Measured properties

In the laboratory, Ta2O5 (film, textured sputtered film) shows a density of 8.6 g/cm³.
In the laboratory, MoO3 (orthorhombic, 299 K) shows a density of 4.696 g/cm³.
According to lab measurements, SiO2 (high tridymite (hexagonal), high-temperature form, stable 870-1470 C) has a density of 2.228 g/cm³.
In the laboratory, Li3BN2 (β, monoclinic, experimental density) shows a density of 1.74 g/cm³.
In the laboratory, Al2O3 (ceramic, translucent alumina, commercial grade) shows a density of 3.99 g/cm³.
In the laboratory, SrCO3 (orthorhombic) shows a density of 3.7 g/cm³.
In the laboratory, Sc (given as specific gravity) shows a density of 2.989 g/cm³.
In the laboratory, Ba2(BN2)Cl (cubic, calculated from X-ray cell, 173 K) shows a density of 4.44 g/cm³.
In the laboratory, ZrC shows a density of 6.62 g/cm³.
According to lab measurements, BaF2 (293 K) has a density of 4.83 g/cm³.
In the laboratory, Cu12Sb4S13 (tetrahedrite, specific gravity of natural mineral) shows a density of 4.7 g/cm³.
According to lab measurements, Pb0.9823Tl0.0177 (77 K) has a density of 11.553 g/cm³.
In the laboratory, P (red, printed as specific gravity, 293 K) shows a density of 2.2 g/cm³.
In the laboratory, BN (F-43m, cubic) shows a density of 3.489 g/cm³.
In the laboratory, Cu (specific gravity of mineral, rounded) shows a density of 9 g/cm³.
In the laboratory, SiC (ceramic, hot-pressed, typical value) shows a density of 3.21 g/cm³.
According to lab measurements, Rb2TeCl6 has a density of 3.16 g/cm³.
In the laboratory, CuK2(SO4)2(H2O)6 (298 K) shows a density of 2.22 g/cm³.
According to lab measurements, NiSb (breithauptite, specific gravity) has a density of 8.23 g/cm³.
According to lab measurements, EuB6 (cubic) has a density of 4.99 g/cm³.
In the laboratory, Ca2Hf7O16 (R-3, powder) shows a density of 8.346 g/cm³.
According to lab measurements, Na6Sn4Se11(H2O)22 (monoclinic, calculated from lattice parameters) has a density of 2.629 g/cm³.
According to lab measurements, CaAl2(OH)2Si2O7(H2O) (lawsonite) has a density of 3.08 g/cm³.
In the laboratory, V2O5 (shcherbinaite, synthetic) shows a density of 3.36 g/cm³.
In the laboratory, KNbO3 (rhombic) shows a density of 4.64 g/cm³.
In the laboratory, Ba3S(GeOS3) (orthorhombic, calculated from X-ray cell) shows a density of 4.438 g/cm³.
According to lab measurements, MgB2 (P6/mmm, AlB2 type, theoretical density) has a density of 2.55 g/cm³.
According to lab measurements, U3O8 (Cmcm, powder, β) has a density of 8.324 g/cm³.
In the laboratory, La1.85Sr0.15CuO4 (I4/mmm, powder, tetragonal, 298 K) shows a density of 6.99 g/cm³.
In the laboratory, Gd2Fe14B shows a density of 7.9 g/cm³.
According to lab measurements, CaMoO4 (I41/a, powellite, 298 K) has a density of 4.255 g/cm³.
In the laboratory, ZrB12 shows a density of 3.63 g/cm³.